Reported measurements

- Ba (150 K): thermal conductivity (experimental) 21 W/(m K)
- ZrN (Fm-3m, B1): thermal conductivity (experimental) 16.75 W/(m K)
- Y2O3 (ceramic, 0.5-4% porosity, 500 K): thermal conductivity (experimental) 6.5 W/(m K)
- HfC (cubic): thermal conductivity (experimental) 22.2 W/(m K)
- Ni (commercial purity, wrought, 273 to 373 K): thermal conductivity (experimental) 60.6 W/(m K)
- UO2 (nonporous, 1273 K): thermal conductivity (experimental) 3.41 W/(m K)
- BN (ceramic, perpendicular to hot-pressing direction, 1173 K): thermal conductivity (experimental) 26.4 W/(m K)
- KAlSi3O8 (microcline, 298 K): thermal conductivity (experimental) 2.6 W/(m K)
- SiO2 (amorphous, 300 K): thermal conductivity (experimental) 1.37 W/(m K)
- Ho (polycrystal, 173.2 K): thermal conductivity (experimental) 14 W/(m K)
- Ti1.031S2 (polycrystal, lattice part, in-plane direction of sintered sample, in the basal plane, 660 K): thermal conductivity (experimental) 1.5 W/(m K)
- AlN (ceramic, insulating substrate material): thermal conductivity (experimental) 140 W/(m K)